{"formula": "MgO (cubic)", "source": "lab-measured", "unit cell": "a = 4.213 Å"}
{"formula": "K2Cu(H2O)6(SO4)2 (cyanochroite)", "source": "lab-measured", "unit cell": "a = 9.066 Å, b = 12.13 Å, c = 6.149 Å"}
{"formula": "Dy3Ni13B2 (P6/mmm, 298 K)", "source": "lab-measured", "unit cell": "a = 4.922 Å"}
{"formula": "Pr (α, hcp, structure assignment uncertain, 293 K)", "source": "lab-measured", "unit cell": "a = 3.669 Å"}
{"formula": "Ag3AsO4 (H2_1 type, 380 K)", "source": "lab-measured", "unit cell": "a = 6.142 Å"}
{"formula": "Ni49.8Mn29.6Ga20.6 (NM martensite, tetragonal, cubic-derived axes)", "source": "lab-measured", "unit cell": "a = 5.46 Å, c = 6.58 Å"}
{"formula": "(NH4)2SiP4O13 (triclinic)", "source": "lab-measured", "unit cell": "a = 15.14 Å, b = 7.684 Å, c = 4.861 Å"}
{"formula": "TlNO3 (room-temperature orthorhombic, Pbnm setting, 298 K)", "source": "lab-measured", "unit cell": "a = 6.287 Å, b = 12.31 Å, c = 8.001 Å"}
{"formula": "Ni0.9Cu0.1Al (Pm-3m, polycrystal, B2 (CsCl type), melt-spun ribbon)", "source": "lab-measured", "unit cell": "a = 2.888 Å"}
{"formula": "Na2SO4(H2O)10", "source": "lab-measured", "unit cell": "a = 11.43 Å, b = 10.34 Å, c = 12.9 Å"}
{"formula": "UO2 (uraninite)", "source": "lab-measured", "unit cell": "a = 5.47 Å"}
{"formula": "CrB (orthorhombic)", "source": "lab-measured", "unit cell": "a = 2.96 Å"}